Laboratory data

TiO2 (I41/amd, anatase, 298.15 K) | experimental | heat capacity 55.3 J/(mol K)
Sb (293 K) | experimental | heat capacity 25.29 J/(mol K)